Reported measurements

CaYb0.5Ta0.5O3 (monoclinic perovskite) | measured | unit cell a = 4.01 Å, b = 4 Å, c = 4.01 Å
Al0.67Fe4(SO4)6(OH)2(H2O)20 (aluminocopiapite) | measured | unit cell a = 7.251 Å, b = 18.161 Å, c = 7.267 Å
Dy4Al2O9 | measured | unit cell a = 7.432 Å, b = 10.533 Å, c = 11.089 Å
Sr2MnGaO5.505 (P4/mmm, powder, tetragonal P4/mmm) | measured | unit cell a = 3.8 Å, c = 7.921 Å
Fe(NH3)6(SO3F)2 (Fm-3m, K2PtCl6 type) | measured | unit cell a = 11.54 Å
CoSi2 (Fm-3m, CaF2 structure, 298 K) | measured | unit cell a = 5.356 Å
Co4.7Si2B (I4/mcm, W5Si3 type (D8m), approximate metal content) | measured | unit cell a = 8.62 Å, c = 4.25 Å
Li8Ga2Sb2O12 (monoclinic) | measured | unit cell a = 5.135 Å, b = 8.875 Å, c = 5.155 Å